Reported measurements

## NaNO2 (orthorhombic)
Measured results
ferroelectric Curie temperature: 437 K

## BaTiO3 (perovskite)
Measured results
ferroelectric Curie temperature: 406 K

## GeTe (approximate, rhombohedral to cubic NaCl structural transition)
Measured results
ferroelectric Curie temperature: 720 K

## KNbO3 (perovskite, approximate)
Measured results
ferroelectric Curie temperature: 698 K

## Pb5Cr3F19
Measured results
ferroelectric Curie temperature: 555 K

## TbMnO3 (Pnma)
Measured results
ferroelectric Curie temperature: 27 K

## SbSI (approximate, first-order transition)
Measured results
ferroelectric Curie temperature: 290 K

## Bi0.3Pb0.7Mn0.3Ti0.7O3 (tetragonal perovskite, approximate, tetragonal to cubic)
Measured results
ferroelectric Curie temperature: 700 K

## Sb0.9Bi0.1SI (approximate)
Measured results
ferroelectric Curie temperature: 250 K

## SbSI0.35Br0.65 (approximate, first-order transition, in the dark)
Measured results
ferroelectric Curie temperature: 160 K

## NH4IO3
Measured results
ferroelectric Curie temperature: 355 K

## Zn0.9Li0.1O (ceramic, spark plasma sintered, nominal composition)
Measured results
ferroelectric Curie temperature: 470 K